Reported measurements

Pt (Fm-3m, fcc) | measured | Grüneisen parameter 2.54
U | measured | Grüneisen parameter 1.56
Al (heat capacity taken from Debye model, 298 K) | measured | Grüneisen parameter 2.41
RbI (Fm-3m, rocksalt, low-temperature limit) | measured | Grüneisen parameter -0.11
As (thermodynamic) | measured | Grüneisen parameter 1.44
K | measured | Grüneisen parameter 1.27
BaF2 (from thermal expansion, thermal and elastic data, 298 K) | measured | Grüneisen parameter 1.57
B2O3 (amorphous, 293 K) | measured | Grüneisen parameter 0.35
Mg2SiO4 (Fd-3m, spinel (γ), mean over 350-700 K, from measured thermal expansion, bulk modulus and heat capacity, 350 to 700 K) | measured | Grüneisen parameter 1.2
KCl (high-temperature harmonic limit, corrected to fixed volume) | measured | Grüneisen parameter 1.42
ZnS (298 K) | measured | Grüneisen parameter 0.76
Na | measured | Grüneisen parameter 1.15
LiF (Fm-3m, rock salt, low-temperature limit) | measured | Grüneisen parameter 1.65
Yb | measured | Grüneisen parameter 1.02
Mg2SiO4 (Fd-3m, spinel, thermodynamic gamma from measured heat capacity) | measured | Grüneisen parameter 1.2
KBr (Fm-3m, rocksalt, low-temperature limit) | measured | Grüneisen parameter 0.29